When Sn (I41/amd, white tin, to body-centred tetragonal, two atoms per cell, 587 K) is measured, the transition pressure is 39 kbar.